Measured properties

When YbCo2Zn18.8Ga1.2 (fitted above 100 K, along [111]) is measured, the Curie-Weiss temperature is -13 K.
When UAl4 (Curie-Weiss fit 20 to 650 C) is measured, the Curie-Weiss temperature is -320 K.
When GdAl is measured, the Curie-Weiss temperature is 85 K.
Researchers measured BaFe4As12 (Im-3, filled skutterudite) and found that its Curie-Weiss temperature is -57 K.
When CoTi is measured, the Curie-Weiss temperature is -440 K.
Researchers measured GdCoO3 (powder, fit below 370 K) and found that its Curie-Weiss temperature is -3 K.
Researchers measured (Cr0.1Ti0.9)5S6 (Curie-Weiss fit with temperature-independent term) and found that its Curie-Weiss temperature is -1 K.
Researchers measured (Mo0.75Rh0.25)0.99Fe0.01 (hcp, 1% Fe dissolved in the alloy, Curie-Weiss fit after subtracting host susceptibility) and found that its Curie-Weiss temperature is -27 K.
When CuSO4(H2O)5 (approximate) is measured, the Curie-Weiss temperature is -0.6 K.
When UOSe (P4/nmm, PbFCl type, Curie-Weiss fit above 300 K transition) is measured, the Curie-Weiss temperature is -120 K.
Researchers measured PrCo4B (modified Curie-Weiss fit with Pauli term) and found that its Curie-Weiss temperature is 462 K.
When Nd (α, polycrystalline or average) is measured, the Curie-Weiss temperature is 3.3 K.
When MnAu3 is measured, the Curie-Weiss temperature is 200 K.
When MnMoO4 (Curie-Weiss fit above 30 K) is measured, the Curie-Weiss temperature is -31 K.
Researchers measured TbCo1.8B2 and found that its Curie-Weiss temperature is 65 K.
Researchers measured MnYb2S4 (Fd-3m, spinel, Curie-Weiss fit 77 to 300 K) and found that its Curie-Weiss temperature is -30 K.
Researchers measured EuO (Fm-3m, rock salt) and found that its Curie-Weiss temperature is 74 K.
When Co0.17Zn0.83Al2O4 (Fd-3m, spinel) is measured, the Curie-Weiss temperature is 17 K.
Researchers measured CeP and found that its Curie-Weiss temperature is 11.8 K.
Researchers measured DyBe13 (fit above 9 K) and found that its Curie-Weiss temperature is 1 K.
Researchers measured TbMn6Sn6 and found that its Curie-Weiss temperature is 125 K.
When MnInCrS4 (Fd-3m, spinel) is measured, the Curie-Weiss temperature is -36 K.
Researchers measured TmNiAl (P-62m, powder, Fe2P type) and found that its Curie-Weiss temperature is -11 K.
When KUF5 is measured, the Curie-Weiss temperature is -122 K.
Researchers measured MgMnGaO4 (spinel) and found that its Curie-Weiss temperature is -112 K.
Researchers measured Sr4V3O9.60 (polycrystal, n=3 layered perovskite, Curie-Weiss fit with temperature-independent term, 2-280 K) and found that its Curie-Weiss temperature is -1.15 K.
When Er (polycrystal) is measured, the Curie-Weiss temperature is 56 K.
When GdAl2 (Fd-3m, C15) is measured, the Curie-Weiss temperature is 168 K.
When TlMnF3 (polycrystal, from Curie-Weiss fit of NMR shift, not bulk susceptibility, 170 to 300 K) is measured, the Curie-Weiss temperature is -125 K.
Researchers measured ErCr6Al6 (I4/mmm, ThMn12 type) and found that its Curie-Weiss temperature is -1 K.
When Co3Mo3C (η-carbide type) is measured, the Curie-Weiss temperature is -124 K.
When Gd2.679S4 (I-43d, 2.5e+20 carriers per cm³, Th3P4 type) is measured, the Curie-Weiss temperature is 22 K.